Measured properties

C (polycrystal, graphite, pyrolytic graphite, highly oriented, processed below 2500 C, along c, 533 K) by measurement -> linear thermal expansion coefficient 19.44 10⁻⁶/K
Al2Cu (body-centred tetragonal) by measurement -> linear thermal expansion coefficient 16.1 10⁻⁶/K